compound, source, thermal conductivity [W/(m K)]
Th (173 K), lab-measured, 55.54
"Xe (Fm-3m, fcc, 20 K)", lab-measured, 2
"P (film, black phosphorus, multilayer, about 10 nm thick, along zigzag, 298 K)", lab-measured, 20
Zn (373 K), lab-measured, 113
SiC (β), lab-measured, 84
"Se (hexagonal, along c, 250 K)", lab-measured, 5.1
"B4C (ceramic, 2-5% porosity, 373 K)", lab-measured, 29
"BN (hexagonal, 7 nm thick, along c, 298 K)", lab-measured, 0.2